Laboratory data

compound, source, Vickers hardness [kgf/mm²]
Mo (411 K), measured, 105
"NiFe2O4 (Fd-3m, spinel, natural trevorite, 50 g load)", measured, 937
"SiC (ceramic, pressureless sintered, 3.10 g/cm3)", measured, 2800
"NiS (millerite, natural mineral, 100 g load, parallel to elongation)", measured, 254
ThB4, measured, 2650
"Ir (polycrystal, 99.93% pure, vacuum annealed 1.5 h at 2000 C, 1273 K)", measured, 97
"C (graphite, structural constituent of steel)", measured, 10
"Mg (P63/mmc, hcp, 100 gf load, 10 s dwell, electropolished, 298 K)", measured, 55
Ca5(PO4)3F (apatite), measured, 420
"SiC (HV0.2, 0.2 kgf load)", measured, 3000
"Fe3O4 (magnetite, 100 g load, mean value, natural mineral)", measured, 560
"Hg6Si2O7 (edgarbaileyite, 100 g load)", measured, 192
"CuInS2 (I-42d, tetragonal)", measured, 287
"Ba8Cu5Ge41 (Pm-3n, clathrate-I)", measured, 525
"Si3N4 (P31c, (001) face, α, HV 0.3)", measured, 2890
"Ti0.938Mo0.062 (polycrystal, β (cubic), as-cast, 11.78 wt% Mo, possible trace omega phase)", measured, 389.62
Pb (approximate), measured, 4
MnO(OH) (manganite), measured, 410
"WSi2 (I4/mmm, tetragonal, MoSi2 type, 100 g load)", measured, 1090
"NH4H2AsO4 (I-42d, KDP structure, along a)", measured, 75.8
"Al2SiO4F2 (Pnma, topaz)", measured, 1430
"Ni2B (I4/mcm, CuAl2 type)", measured, 1430
Mo2C (hexagonal), measured, 1500
WC (hexagonal), measured, 2400
CrN, measured, 1083
"Ca5(PO4)3F (apatite, polished section, 10 um indent diagonal)", measured, 610
"Ti (polycrystal, annealed iodide titanium, 10 kg load)", measured, 105
"UO2 (ceramic, microhardness of matrix in sintered pellet)", measured, 850
SiC, measured, 3340
"Pd9Te4 (P21/c, telluropalladinite, 15 g load, average on one grain)", measured, 388
Rh, measured, 120
FeCoNiCrMn (fcc), measured, 176